{"formula": "Ag0.564Mg0.436 (polycrystal, for Ag, 773 to 973 K)", "source": "measured", "diffusion prefactor D0 [cm²/s]": 0.15}
{"formula": "Cr0.0408Zr0.9592 (polycrystal, for Zr, 1218 to 1516 K)", "source": "measured", "diffusion prefactor D0 [cm²/s]": 0.014}
{"formula": "Zr (α, for Ag, along c, 1063 to 1118 K)", "source": "measured", "diffusion prefactor D0 [cm²/s]": 0.00067}
{"formula": "Ti (α, N concentration range varies with temperature, for N, 1173 to 1843 K)", "source": "measured", "diffusion prefactor D0 [cm²/s]": 0.012}
{"formula": "Al (0-10 at% Ag, for Ag, 673 to 873 K)", "source": "measured", "diffusion prefactor D0 [cm²/s]": 0.39}
{"formula": "HgTe (for Ag, 523 to 623 K)", "source": "measured", "diffusion prefactor D0 [cm²/s]": 0.0006}
{"formula": "Zr (α, chemical diffusion, 40-200 ppm H, for H, 548 to 973 K)", "source": "measured", "diffusion prefactor D0 [cm²/s]": 0.007}
{"formula": "Mg (hcp, for Mg)", "source": "measured", "diffusion prefactor D0 [cm²/s]": 1.1}